Experimental results

- NaCl (for Na-Cl): bond length (experimental) 2.79 Å
- VC (Fm-3m, NaCl type (B1), for V-C): bond length (experimental) 2.091 Å
- IF4Sb2F11 (monoclinic, equatorial F in IF4 cation, for I-F): bond length (experimental) 1.77 Å
- RhF3 (for Rh-F): bond length (experimental) 1.98 Å
- Mg12Si4O19(OH)2 (P21/c, phase B, mean over octahedral Si site, for Si-O, 298 K): bond length (experimental) 1.813 Å
- Dy (P63/mmc, α, hcp (Mg type), mean over the 12 near neighbours, for Dy-Dy, 298 K): bond length (experimental) 3.55 Å
- Mg2SiO4 (forsterite, mean over octahedral M1 site, for Mg-O): bond length (experimental) 2.094 Å
- GaN (P63mc, wurtzite, for Ga-N): bond length (experimental) 1.94 Å
- BaF2 (for Ba-F): bond length (experimental) 2.68 Å
- Rh (polycrystal, foil, EXAFS reference, for Rh-Rh): bond length (experimental) 2.68 Å
- K2PbCu(NO2)6 (α, mean, dynamically averaged Jahn-Teller distortion, for Cu-N, 298 K): bond length (experimental) 2.118 Å
- NaNO3 (R-3c, calcite type, for Na-O): bond length (experimental) 2.417 Å
- HfI4 (ZrCl4 type, shortest of the inequivalent bonds, for Hf-I): bond length (experimental) 2.677 Å
- Re3As7 (Im-3m, Ir3Ge7 type, to As(1) site, for Re-As): bond length (experimental) 2.584 Å
- K2Mg(NH2BH3)4 (I41/a, for Mg-N): bond length (experimental) 2.115 Å
- NbN (Fm-3m, δ, NaCl type, for Nb-N): bond length (experimental) 2.2 Å
- Bi4Si3O12 (mean over nearest 5 or 6 O, for Bi-O): bond length (experimental) 2.39 Å
- Pr1.2Sr1.8Mn2O7 (polycrystal, in-plane Mn-O(3), for Mn-O, 298 K): bond length (experimental) 1.925 Å
- PrBa2Cu3O7 (Pmmm, orthorhombic, rare earth to O(3) bond, for Pr-O): bond length (experimental) 2.465 Å
- (NH4)2SnCl6 (for Sn-Cl): bond length (experimental) 2.446 Å
- As (R-3m, α-As, for As-As): bond length (experimental) 2.52 Å
- P (P-1, fibrous red (type IV), bridging bond linking parallel tubes, for P-P): bond length (experimental) 2.22 Å
- Sr3(BO3)2 (average over the Sr coordination shell, for Sr-O): bond length (experimental) 2.601 Å
- Si (amorphous, mean distance, for Si-Si): bond length (experimental) 2.35 Å